Values from experiment

## GaAs (2 K)
Measured results
elastic constant C12: 55 GPa

## GaP
Measured results
elastic constant C12: 62 GPa

## CsI (Pm-3m, cesium chloride)
Measured results
elastic constant C12: 7.1 GPa